Measured properties

formula & method & bulk modulus [GPa] \\
\hline
MgAl2O4 (isothermal, 1000 K) & experiment & 184.4 \\